Laboratory data

compound	superconducting temperature (lab-measured) [K]
Bi2Sr2CaCu2O8 (oxygen excess delta)	87
SmSrBaCu3O6.94 (polycrystal, annealed in argon at 850 C, then in oxygen at 450 C)	85
SN (chain polymer (SN)x)	0.25
Nb3Al (zero-disorder value)	18
EuBa2Cu3O7	95
NbTaTiZrSiGe	7.4
MoN (Fm-3m, film, B1 (NaCl type), epitaxial on MgO, approximate)	11
Ba(Fe0.92Co0.08)2As2 (annealed two weeks at 800 C)	25
AuIn2	0.2
MoS2 (1T)	4
HgBa2CaCu2O6 (Hg1212)	128
YBa2Cu2.9Ni0.1O7 (ceramic, nominal composition, oxygen content 7-delta)	81
Tl2Ba2CaCu2O8	110
BiIn2	5.7
Nb (film, 50 nm layer in Nb/Fe/[Si/Mo] heterostructure)	9.2
Ba2HoCu3O7 (orthorhombic 1-2-3 perovskite, transition midpoint; oxygen content printed as 6+x, O7 nominal)	92